Measured properties

Yb(NO3)3(H2O)3 | experimental | unit cell a = 6.94 Å, b = 7.26 Å, c = 10.91 Å
Al2Si2O5(OH)4(H2O)2 (endellite) | experimental | unit cell a = 5.14 Å, b = 8.9 Å, c = 20.7 Å
Fe2O3 (powder, α, hexagonal axes) | experimental | unit cell a = 5.04 Å, c = 13.75 Å
Cs2NaVCl6 (cubic) | experimental | unit cell a = 10.35 Å
GaTlSnS4 (β, cubic) | experimental | unit cell a = 12.99 Å
Ti3P (Ti3P type) | experimental | unit cell a = 9.96 Å, c = 4.99 Å
Cs4Sn2Se6 (monoclinic) | experimental | unit cell a = 14.63 Å, b = 7.47 Å, c = 12.82 Å
Cu2BaSnSe3S | experimental | unit cell a = 6.57 Å, c = 16.37 Å
ZnO | experimental | unit cell a = 3.25 Å, c = 5.2 Å
CrTe (NiAs type) | experimental | unit cell c = 6.15 Å
Pd3Pb2 (P63/mmc, plumbopalladinite, NiAs type) | experimental | unit cell a = 4.47 Å, c = 5.72 Å
Al2O3 (R-3c, α, 623 K) | experimental | unit cell a = 4.77 Å, c = 13.02 Å
YbNi5Ge3 (YNi5Si3 type) | experimental | unit cell a = 18.89 Å, b = 3.83 Å, c = 6.78 Å
InAs (298 K) | experimental | unit cell a = 6.07 Å
Bi1.5Pb0.5Sr2Ca2Cu3O10 (powder, high-Tc phase, pseudotetragonal, nominal composition, oxygen content not determined, 298 K) | experimental | unit cell a = 5.41 Å, c = 37.18 Å
C (graphite) | experimental | unit cell a = 2.46 Å, c = 6.71 Å